Laboratory data

[lab-measured] YBa2Cu2CoO7.2 (tetragonal 1-2-3, 33% Co substituted for Cu, for Co): effective paramagnetic moment = 2.79 μB
[lab-measured] EuPdSb (Pnma, TiNiSi type, for Eu): effective paramagnetic moment = 8.19 μB
[lab-measured] Tm2(SO4)3(H2O)8 (for Tm): effective paramagnetic moment = 7 μB
[lab-measured] MnBr2 (for Mn, 300 K): effective paramagnetic moment = 5.82 μB
[lab-measured] DyAl1.80Ni0.20 (for Dy): effective paramagnetic moment = 10.8 μB
[lab-measured] ErH3.02 (polycrystal, for Er): effective paramagnetic moment = 9.54 μB
[lab-measured] KMnF5 (powder, Curie law, 90-295 K, for Mn): effective paramagnetic moment = 3.73 μB
[lab-measured] PCrCl8 (for Cr, 298 K): effective paramagnetic moment = 3.59 μB
[lab-measured] Co0.997Ni0.003Sb3 (polycrystal, per Ni, undoped CoSb3 susceptibility subtracted, for Ni): effective paramagnetic moment = 2.062 μB
[lab-measured] MgMnO3 (R-3, ilmenite, for Mn): effective paramagnetic moment = 3.48 μB
[lab-measured] UAl3 (Curie-Weiss fit, no diamagnetic correction, for U, 293 to 1073 K): effective paramagnetic moment = 3.5 μB
[lab-measured] NOOsF6 (from Curie-Weiss law, for Os): effective paramagnetic moment = 3.36 μB
[lab-measured] U(SO4)2 (for U): effective paramagnetic moment = 3.25 μB
[lab-measured] Gd2S3 (Pnma, for Gd): effective paramagnetic moment = 7.94 μB
[lab-measured] MnP (Pnma, MnP type, for Mn): effective paramagnetic moment = 2.9 μB
[lab-measured] Ba2MnS3 (Pnma, K2AgI3 type, value at 300 K, reduced by antiferromagnetic coupling, for Mn, 300 K): effective paramagnetic moment = 4.65 μB
[lab-measured] GdIn3 (Pm-3m, AuCu3 type, for Gd): effective paramagnetic moment = 8.2 μB
[lab-measured] TbCuAl (Fe2P type, for Tb): effective paramagnetic moment = 10.1 μB
[lab-measured] Nd (α, for Nd, 290 to 500 K): effective paramagnetic moment = 3.72 μB
[lab-measured] Sr2CoNbO6 (perovskite, Co/M disordered, Curie-Weiss behaviour unclear, for Co): effective paramagnetic moment = 1.91 μB
[lab-measured] TbCu2Si2 (I4/mmm, ThCr2Si2 type, for Tb, 150 to 300 K): effective paramagnetic moment = 9.28 μB
[lab-measured] TmSb (approximate, for Tm): effective paramagnetic moment = 7.6 μB
[lab-measured] KMnF3 (from Curie-Weiss region, for Mn): effective paramagnetic moment = 6.15 μB
[lab-measured] TbRu2Si2 (for Tb): effective paramagnetic moment = 9.65 μB